{"formula": "Mn3Ge (approximate)", "source": "experimental", "Néel temperature [K]": 380}
{"formula": "BiFeO3 (G-type)", "source": "experimental", "Néel temperature [K]": 647}